formula & method & linear thermal expansion coefficient [10⁻⁶/K] \\
\hline
SiC (beta, CVD material, 298 K) & experiment & 2.2 \\
Re0.248W0.752 (25 wt% Re, well-annealed, provisional values, 1000 K) & experiment & 5.7 \\
Al (99.50 wt% electrical conductor grade) & experiment & 24 \\
Mo (300 K) & experiment & 4.7 \\
GeTe (298 K) & experiment & 23 \\
Ce (273 to 473 K) & experiment & 6.4 \\
Cu (drawn) & experiment & 17 \\
Y3Al5O12 (Yb-doped laser crystal) & experiment & 7.5 \\
Pu (β, body-centered monoclinic, 395 to 478 K) & experiment & 30 \\
U (β, along c) & experiment & 6 \\
In (I4/mmm, body-centered tetragonal, along c) & experiment & -7.5 \\
Zn (hexagonal, along c, 298 K) & experiment & 61 \\
Al2O3 (R-3c, ceramic, α (corundum), 99.5% alumina, 3.87 g/cm3, 73 to 298 K) & experiment & 3.4 \\
Al2O3 (ceramic, 99% alumina, 298 to 473 K) & experiment & 5.8 \\
Sm (polycrystal, Sm-type, 298 K) & experiment & 13 \\
U2O(PO4)2 (β, along b) & experiment & -7.4 \\
CaFeSn(PO4)3 (polycrystal, NZP type, bulk sample, 298 to 1073 K) & experiment & 2.5 \\
Y3Al5O12 (Ia-3d, 300 to 1675 K) & experiment & 8.9 \\
PbI2 (313 K) & experiment & 34 \\
RbI (300 K) & experiment & 42 \\
Te (273 to 373 K) & experiment & 17 \\
Ti (polycrystal, commercially pure, wrought, 293 to 588 K) & experiment & 9.2 \\
Al6Si2O13 (mullite, along a) & experiment & 3.9 \\
Ti0.836O0.164 (in the basal plane, 298 to 873 K) & experiment & 11 \\